Researchers measured As (enthalpy of atomisation at 298 K, 298 K) and found that its cohesive energy is 302 kJ/mol.
Researchers measured C (standard sublimation enthalpy, 298 K) and found that its cohesive energy is 716.7 kJ/mol.
Researchers measured Re (enthalpy of atomization from standard state, 298 K) and found that its cohesive energy is 776 kJ/mol.
Researchers measured La (sublimation enthalpy to monatomic gas at 298 K, 298 K) and found that its cohesive energy is 431 kJ/mol.
When BeCl2 (enthalpy of atomisation at 298 K, 298.15 K) is measured, the cohesive energy is 1058.1 kJ/mol.
When Mn is measured, the cohesive energy is 282 kJ/mol.
Researchers measured Zn (standard enthalpy of atomization, 298 K) and found that its cohesive energy is 130.7 kJ/mol.
Researchers measured As (enthalpy of atomisation at 298 K, recommended value, 298 K) and found that its cohesive energy is 288.5 kJ/mol.
Researchers measured K (Im-3m, bcc, standard enthalpy of atomization, 298 K) and found that its cohesive energy is 90 kJ/mol.
When Fe (enthalpy of atomisation at 298 K, 298 K) is measured, the cohesive energy is 416.7 kJ/mol.
Researchers measured K (sublimation enthalpy to atoms at 298 K, 298 K) and found that its cohesive energy is 89.62 kJ/mol.
Researchers measured Lu (sublimation (atomisation) enthalpy) and found that its cohesive energy is 428 kJ/mol.